Task: give the experimental result for LiTaO3 (at 632.8 nm, r13, unclamped, near-stoichiometric Li/Ta=0.992).
Answer: Pockels coefficient 9.2 pm/V

Q: What Pockels coefficient has been measured for ZnS (P63mc, at 633 nm, wurtzite, r33, unclamped)?
A: 1.9 pm/V.

Q: What Pockels coefficient has been measured for LiTaO3 (trigonal (3m), r33, high frequency)?
A: 36 pm/V.

Task: give the experimental result for GaAs (F-43m, at 900 nm, zincblende, r41).
Answer: Pockels coefficient 1.2 pm/V

Task: give the experimental result for CdS (P63mc, at 633 nm, wurtzite, r33, clamped).
Answer: Pockels coefficient 2.4 pm/V

Task: give the experimental result for ZnTe (at 590 nm, cubic, -43m, r41, unclamped).
Answer: Pockels coefficient 4.5 pm/V

Q: What Pockels coefficient has been measured for Ba(NO2)2(H2O) (at 633 nm, r13, unclamped)?
A: 3.5 pm/V.

Q: What Pockels coefficient has been measured for Ba2NaNb5O15 (orthorhombic, r13)?
A: 15 pm/V.

Q: What Pockels coefficient has been measured for CdTe (at 1000 nm, largest component)?
A: 4.5 pm/V.

Task: give the experimental result for KH2PO4 (r41, low frequency (unclamped)).
Answer: Pockels coefficient 8.8 pm/V

Q: What Pockels coefficient has been measured for ZnS (F-43m, at 3390 nm, zincblende, r41, clamped)?
A: 1.4 pm/V.

Task: give the experimental result for CdTe (at 1000 nm, cubic (-43m), r41).
Answer: Pockels coefficient 4.5 pm/V

Q: What Pockels coefficient has been measured for LiNbO3 (point group 3m, r33, clamped)?
A: 31 pm/V.

Task: give the experimental result for Ba2NaNb5O15 (r23, unclamped).
Answer: Pockels coefficient 13 pm/V

Q: What Pockels coefficient has been measured for GaAs (F-43m, at 3390 nm, zincblende, r41, unclamped, printed without sign)?
A: 1.2 pm/V.

Q: What Pockels coefficient has been measured for GaAs (at 1150 nm, r41, low frequency 10 kHz, 293 K)?
A: 1.4 pm/V.

Task: give the experimental result for KH2PO4 (at 589 nm, r41, unclamped).
Answer: Pockels coefficient -8.3 pm/V

Task: give the experimental result for La3Ga5.5Nb0.5O14 (r11, unclamped, 298 K).
Answer: Pockels coefficient -2.6 pm/V

Q: What Pockels coefficient has been measured for NH4H2PO4 (at 630 nm, r41 = r52, low frequency)?
A: 23 pm/V.

Q: What Pockels coefficient has been measured for LiTaO3 (at 633 nm, trigonal 3m, rc = r33 - (no/ne)^3 r13, unclamped)?
A: 22 pm/V.

Task: give the experimental result for Ba(NO2)2(H2O) (at 633 nm, r41, unclamped).
Answer: Pockels coefficient -0.85 pm/V

Task: give the experimental result for LiNbO3 (at 633 nm, r22, unclamped, static field, single domain).
Answer: Pockels coefficient 6.8 pm/V

Q: What Pockels coefficient has been measured for LiNbO3 (at 633 nm, trigonal, r33, unclamped)?
A: 31 pm/V.

Q: What Pockels coefficient has been measured for Li2B4O7 (r51)?
A: -1.2 pm/V.

Task: give the experimental result for HgS (at 630 nm, cinnabar, r41).
Answer: Pockels coefficient 1.4 pm/V

Q: What Pockels coefficient has been measured for CdS (P63mc, at 1150 nm, wurtzite, r13)?
A: 3.1 pm/V.

Task: give the experimental result for GaP (at 633 nm, r41).
Answer: Pockels coefficient -1 pm/V

Q: What Pockels coefficient has been measured for ZnTe (at 10600 nm, r41, unclamped)?
A: 3.9 pm/V.

Task: give the experimental result for LiNbO3 (at 633 nm, r13, unclamped).
Answer: Pockels coefficient 9.6 pm/V

Task: give the experimental result for KH2PO4 (r63, high frequency (clamped)).
Answer: Pockels coefficient 8.2 pm/V

Q: What Pockels coefficient has been measured for LiNbO3 (at 633 nm, r113 (r13), 298 K)?
A: 11 pm/V.

Task: give the experimental result for LiNbO3 (at 633 nm, r22, high frequency (50-86 MHz), magnitude).
Answer: Pockels coefficient 3.4 pm/V